| compound | heat capacity [cal/(mol K)], measured |
|---|---|
| Pd (298.15 K) | 6.188 |
| UN (Fm-3m, NaCl type, from fitted enthalpy equation, 298 K) | 11.31 |
| Ce2(SO4)3(H2O)5 (mean over range, 273 to 319 K) | 131.6 |
| Fe (298 K) | 6.13 |
| Na (bcc) | 6.745 |
| Na2SO4 (298 K) | 30.55 |
| Co(NH3)6I2 (298 K) | 69.1 |
| Li2CO3 (298 K) | 23.69 |
| CaC2 (α, 293 K) | 14.66 |
| AuSn (298.15 K) | 12.06 |
| Sn (constant pressure, 293 K) | 6.4 |
| U (α, 298.15 K) | 6.61 |
| SmCl3(H2O)6 (298 K) | 86.4 |
| VF3 (298 K) | 21.62 |
| Ta2O5 (β, 298 K) | 32.3 |
| CaAl2Si2O8 (anorthite, hexagonal, 298 K) | 49.76 |